Measured properties

composition, source, bond length [Å]
"Ru (cph, for Ru-Ru)", experimental, 2.65
"Cu (fcc, for Cu-Cu)", experimental, 2.551
"Lu (cph, for Lu-Lu)", experimental, 3.46
"Kr (Fm-3m, fcc, extrapolated to 0 K, for Kr-Kr)", experimental, 4.01
AsI3 (for As-I), experimental, 2.59
"MgH2 (P42/mnm, rutile, for Mg-H)", experimental, 1.9438
"V8O15 (P-1, Magnéli phase, triclinic, V4-V6 sites, in chain, metallic phase, for V-V, 298 K)", experimental, 2.86
"BaAl2Si2O8 (celsian, tetrahedron mean, site Si 0z00, for Si-O)", experimental, 1.635
"Co (P63/mmc, polycrystal, hcp, foil, fitted with hcp model, for Co-Co)", experimental, 2.484
"Pm (to 6 neighbours in same close-packed layer, for Pm-Pm, 298 K)", experimental, 3.65
"SeF3Nb2F11 (two of three bonds in SeF3 cation, for Se-F)", experimental, 1.67
"FeB (Pnma, FeB type, for Fe-B)", experimental, 2.11
"NaNH4SeO4(H2O)2 (II, Na(II)-O10, for Na-O, 148 K)", experimental, 2.37
"VBr2 (P-3m1, CdI2 type, for V-Br)", experimental, 2.67
Ag (for Ag-Ag), experimental, 2.888
"UAl8Cu4 (I4/mmm, CeMn4Al8 type, for U-Al)", experimental, 3.037